{"formula": "Mn0.48Zn0.52Fe2O4 (saturation flux density, 298 K)", "source": "experimental", "saturation magnetisation [T]": 0.36}
{"formula": "Ni2MnGa (10M martensite, nominal composition)", "source": "experimental", "saturation magnetisation [T]": 0.603}
{"formula": "BaNi2Fe16O27 (P63/mmc, polycrystal, W, crystal-oriented sample, 293 K)", "source": "experimental", "saturation magnetisation [T]": 0.415}
{"formula": "Tb3Fe5O12 (Ia-3d, garnet, 293 K)", "source": "experimental", "saturation magnetisation [T]": 0.0188}